Task: give the experimental result for Mg5(OH)2(H2O)4Si8O20(H2O)4 (palygorskite).
Answer: unit cell a = 5.2 Å, b = 18 Å

Task: give the experimental result for CuFeS2 (chalcopyrite).
Answer: unit cell a = 5.281 Å, c = 10.401 Å